{"formula": "LiF (mean over range, 89 to 194 K)", "source": "measured", "volume thermal expansion coefficient [10⁻⁶/K]": 61}
{"formula": "MoO3 (Pnma, orthorhombic, 195 to 294 K)", "source": "measured", "volume thermal expansion coefficient [10⁻⁶/K]": 70}
{"formula": "KI (mean over range, 194 to 273 K)", "source": "measured", "volume thermal expansion coefficient [10⁻⁶/K]": 125}
{"formula": "KIO3 (P21/m, monoclinic, 195 to 288 K)", "source": "measured", "volume thermal expansion coefficient [10⁻⁶/K]": 95}
{"formula": "Al2SiO5 (Pnma, sillimanite, 298 K)", "source": "measured", "volume thermal expansion coefficient [10⁻⁶/K]": 11}
{"formula": "CaCO3 (78 to 289 K)", "source": "measured", "volume thermal expansion coefficient [10⁻⁶/K]": 9}
{"formula": "BeAl2O4 (olivine, 298 K)", "source": "measured", "volume thermal expansion coefficient [10⁻⁶/K]": 16}
{"formula": "Pb (300 K)", "source": "measured", "volume thermal expansion coefficient [10⁻⁶/K]": 86}
{"formula": "Cd (80 K)", "source": "measured", "volume thermal expansion coefficient [10⁻⁶/K]": 75}
{"formula": "MoO3 (mean over range, 78 to 195 K)", "source": "measured", "volume thermal expansion coefficient [10⁻⁶/K]": 50}
{"formula": "V2O3 (R-3c, α-Al2O3 type (trigonal), 298 K)", "source": "measured", "volume thermal expansion coefficient [10⁻⁶/K]": 32}
{"formula": "Na2B4O7(H2O)10 (85 to 290 K)", "source": "measured", "volume thermal expansion coefficient [10⁻⁶/K]": 100}
{"formula": "Na (293 to 368 K)", "source": "measured", "volume thermal expansion coefficient [10⁻⁶/K]": 226}
{"formula": "Ni (473 K)", "source": "measured", "volume thermal expansion coefficient [10⁻⁶/K]": 42}
{"formula": "Ge (three times linear coefficient)", "source": "measured", "volume thermal expansion coefficient [10⁻⁶/K]": 17}
{"formula": "SiO2 (amorphous, fused quartz, 298 K)", "source": "measured", "volume thermal expansion coefficient [10⁻⁶/K]": 1.2}
{"formula": "CrOBr (FeOCl type, 78 to 300 K)", "source": "measured", "volume thermal expansion coefficient [10⁻⁶/K]": 31}
{"formula": "KI (Fm-3m, B1, 298 to 323 K)", "source": "measured", "volume thermal expansion coefficient [10⁻⁶/K]": 114}
{"formula": "Pb (400 K)", "source": "measured", "volume thermal expansion coefficient [10⁻⁶/K]": 93}
{"formula": "KTaO3 (cubic, 180.3 K)", "source": "measured", "volume thermal expansion coefficient [10⁻⁶/K]": 12}
{"formula": "HfMo2O8 (C2/c, powder, monoclinic (β))", "source": "measured", "volume thermal expansion coefficient [10⁻⁶/K]": 22}
{"formula": "H2O (hexagonal ice, 200 K)", "source": "measured", "volume thermal expansion coefficient [10⁻⁶/K]": 108}
{"formula": "KI (303 to 348 K)", "source": "measured", "volume thermal expansion coefficient [10⁻⁶/K]": 135}
{"formula": "Sc2(WO4)3 (Pbcn, orthorhombic, 50 to 450 K)", "source": "measured", "volume thermal expansion coefficient [10⁻⁶/K]": -6.5}
{"formula": "MnSiO3 (pyroxmangite, 297 to 1073 K)", "source": "measured", "volume thermal expansion coefficient [10⁻⁶/K]": 28}
{"formula": "Al (approximate, 850 K)", "source": "measured", "volume thermal expansion coefficient [10⁻⁶/K]": 105}
{"formula": "SiO2 (P42/mnm, stishovite, 300 K)", "source": "measured", "volume thermal expansion coefficient [10⁻⁶/K]": 16}
{"formula": "LiCl (Fm-3m, B1, 194 to 273 K)", "source": "measured", "volume thermal expansion coefficient [10⁻⁶/K]": 122}
{"formula": "PbFe12O19 (powder, M-type hexaferrite, 298 to 1273 K)", "source": "measured", "volume thermal expansion coefficient [10⁻⁶/K]": 40}
{"formula": "CaMoO4 (I41/a, powder, scheelite, 298 to 1273 K)", "source": "measured", "volume thermal expansion coefficient [10⁻⁶/K]": 51}
{"formula": "NaF (194 to 273 K)", "source": "measured", "volume thermal expansion coefficient [10⁻⁶/K]": 98}
{"formula": "Se (polycrystal, coarse-grained bulk, 88 to 325 K)", "source": "measured", "volume thermal expansion coefficient [10⁻⁶/K]": 78}